{"formula": "C (Fd-3m, film, diamond, nanocrystalline CVD film, 3-5 nm grains)", "source": "experimental", "Young's modulus [GPa]": 967}
{"formula": "Zn (P63/mmc, hcp)", "source": "experimental", "Young's modulus [GPa]": 92.2}
{"formula": "BN (ceramic, hot-pressed, perpendicular orientation, 973 K)", "source": "experimental", "Young's modulus [GPa]": 3.52}
{"formula": "Mo", "source": "experimental", "Young's modulus [GPa]": 340}
{"formula": "SiO2 (amorphous, tensile modulus, 300 K)", "source": "experimental", "Young's modulus [GPa]": 69}
{"formula": "Mo (bcc)", "source": "experimental", "Young's modulus [GPa]": 327.6}
{"formula": "SiC (polycrystal, cubic, polycrystal average from single-crystal data, 293 K)", "source": "experimental", "Young's modulus [GPa]": 402}
{"formula": "Si (printed as (111), along [111])", "source": "experimental", "Young's modulus [GPa]": 190}
{"formula": "Sn (tensile)", "source": "experimental", "Young's modulus [GPa]": 44.3}
{"formula": "Ti (220 K)", "source": "experimental", "Young's modulus [GPa]": 120}
{"formula": "Ca", "source": "experimental", "Young's modulus [GPa]": 21}
{"formula": "Fe (polycrystal, α, maximum over directions in textured polycrystal, 298 K)", "source": "experimental", "Young's modulus [GPa]": 265}